formula, source, unit cell
"Ni6Si2B (P-62m, Fe2P type (C22))", measured, "a = 6.105 Å, c = 2.875 Å"
"Ni3GaSb (ε, hexagonal)", measured, a = 4.028 Å
"LaSb (Fm-3m, NaCl type)", measured, a = 6.488 Å
"Sr10(SiO4)3(CrO4)3F2 (P-6, apatite)", measured, "a = 9.9 Å, c = 7.409 Å"
Fe3O4 (cF56), measured, a = 8.41 Å
La2ZrS5 (orthorhombic), measured, "a = 11.486 Å, b = 7.389 Å, c = 8.217 Å"
"Fe0.9284W0.0716 (Im-3m, bcc (A2))", measured, a = 2.889 Å
LiNa5(PO4)2 (olympite), measured, "a = 10.124 Å, b = 14.794 Å, c = 10.132 Å"